Li2HgGeSe4
Energy gap: 2.27 eV

UCu2Ge2
Energy gap: 0 eV